Measured properties

As measured, CeO0.5F0.5BiS2 (before applying pressure) is found to have a superconducting temperature of 2.3 K.
As measured, Rb0.35Cs2.65C60 is found to have a superconducting temperature of 26.9 K.
Zr was studied experimentally, and its superconducting temperature equals 0.73 K.
YBa2Cu3O7 (oxygen content 7-x) was studied experimentally, and its superconducting temperature equals 91 K.
As measured, AgMo4S5 (Mo6PbS8 type (hR15)) is found to have a superconducting temperature of 9.1 K.
As measured, LaSi2 (I41/amd, C_c) is found to have a superconducting temperature of 2.3 K.
Mo0.90Re0.10C (Fm-3m, B1) was studied experimentally, and its superconducting temperature equals 13.8 K.
As measured, Y0.8Pr0.15Ca0.05Ba2Cu3O6.79 (ceramic, orthorhombic, onset) is found to have a superconducting temperature of 78 K.
As measured, UBe13 (polycrystal, in 8 T magnetic field) is found to have a superconducting temperature of 0.26 K.
As measured, Nb0.1Mo0.9 (Im-3m, bcc) is found to have a superconducting temperature of 0.36 K.
Nb3Au (Pm-3n, A15) was studied experimentally, and its superconducting temperature equals 10.5 K.
Ti0.99Rh0.01 (hexagonal) was studied experimentally, and its superconducting temperature equals 0.9 K.
As measured, PbMo6S8 is found to have a superconducting temperature of 14 K.
YBa2Cu3O7 (123 structure) was studied experimentally, and its superconducting temperature equals 93 K.
As measured, MgB2 (maximum value, rounded) is found to have a superconducting temperature of 40 K.
As measured, PdH (film, zero pressure, from high-pressure cell measurements) is found to have a superconducting temperature of 8.8 K.
Ti76Nb22In2 (cold-deformed wire) was studied experimentally, and its superconducting temperature equals 6.9 K.
TlV6S8 (P63, polycrystal, Nb3Te4 type, approximate, from specific heat) was studied experimentally, and its superconducting temperature equals 2.5 K.
TlBa2CaCu2O7 (Tl1212) was studied experimentally, and its superconducting temperature equals 82 K.
As measured, Ta20Nb20Hf20V20Ti20 (Im-3m, bcc, arc-melted, nominal composition) is found to have a superconducting temperature of 4.93 K.
As measured, RuSr2GdCu2O8 is found to have a superconducting temperature of 16 K.
As measured, CuS2 is found to have a superconducting temperature of 1.56 K.
Sm1.2Ba1.8Cu3O7.09 (tetragonal 1-2-3, onset) was studied experimentally, and its superconducting temperature equals 47 K.
As measured, YBa2Cu3O6.9 (transition midpoint, approximate plateau value) is found to have a superconducting temperature of 90 K.
As measured, Bi2Sr2CuO6 (film, onset, overdoped) is found to have a superconducting temperature of 19 K.
As measured, Sn (white tin) is found to have a superconducting temperature of 3.729 K.
Nb was studied experimentally, and its superconducting temperature equals 9.22 K.
As measured, Zr0.2Nb0.8 (approximate maximum along Zr-Nb edge, composition approximate) is found to have a superconducting temperature of 11 K.
Nb3Sn (half of normal resistance lost) was studied experimentally, and its superconducting temperature equals 18 K.
As measured, Li (approximate, ambient pressure) is found to have a superconducting temperature of 0.0004 K.
As measured, Nb0.242Ti0.698Ta0.06 is found to have a superconducting temperature of 7.85 K.
As measured, Tl2Ba2Ca3Cu4O12 (approximate) is found to have a superconducting temperature of 115 K.